compound	optical gap (experimental) [eV]
GeTe2 (film, cubic, annealed at 200 °C, crystallised, some Te-Te bonds, Tauc plot)	0.7
InP (approximate optical threshold, optical absorption, 298 K)	1.25
In2O3 (film, direct allowed, lowest negative substrate bias, sputtered on glass, Tauc plot)	3.58
Cu2BaSnS4 (film, trigonal, approximate value, UV-Vis Tauc plot)	1.8
GeS2 (amorphous, film, obliquely deposited, before annealing, fit exponent n = 0.38, optical absorption)	2.24
Na0.873K0.027Ba0.1Nb0.855Sb0.045Ti0.1O3 (ceramic, UV-visible)	3.34
SrTiO3 (Pm-3m, cubic perovskite, absorption, 296 K)	3.4
ZnO (P63mc, film, wurtzite, Al-doped (sputtered from ZnO target with 3 wt% Al2O3), Burstein-Moss widened, on sapphire, optical absorption extrapolation)	3.4
SnO (absorption onset, p-type)	2.9
SnO2 (tetragonal, nearly stoichiometric, listed as fundamental bandgap, in the basal plane, 298 K)	3.57
Ag8GeS6 (α'', absorption edge, 295 K)	1.41
CuFeO2 (delafossite)	1.5